When PtBr3 (mean, Pt(IV) site, for Pt-Br) is measured, the bond length is 2.5 Å.
Researchers measured SnO2 (rutile type, the four equal bonds of the octahedron, for Sn-O) and found that its bond length is 2.1 Å.
When SeO3 (cyclic tetramer, exocyclic oxygen, first of two, for Se-O) is measured, the bond length is 1.5 Å.
Researchers measured Mg2SiO4 (Pnma, forsterite, mean over M(1)O6 octahedron, for Mg-O) and found that its bond length is 2.1 Å.
Researchers measured CaAu2Ge2 (I4/mmm, ThCr2Si2 type, for Ge-Ge) and found that its bond length is 2.5 Å.
Researchers measured Cs3Re3Cl12 (mean, 12-coordinated Cs site I, for Cs-Cl) and found that its bond length is 3.7 Å.
When Co(OH)Br (Pbca, beta-Zn(OH)Cl type, shortest of three Co-OH distances, for Co-O) is measured, the bond length is 2.1 Å.
Researchers measured ZnO (nonaxial bond, for Zn-O) and found that its bond length is 2 Å.
Researchers measured SrSi (Cmcm, CrB type, for Si-Si) and found that its bond length is 2.5 Å.
Researchers measured LiBO2 (4-coordinate Li site, for Li-O) and found that its bond length is 2 Å.
When LiLuGeO4 (Pnma, olivine type, average over LuO6 octahedron, for Lu-O) is measured, the bond length is 2.2 Å.
Researchers measured Mg(PO2Cl2)2(POCl3)2 (P-1, P(4)-Cl(10), PO2Cl2 group, for P-Cl) and found that its bond length is 2 Å.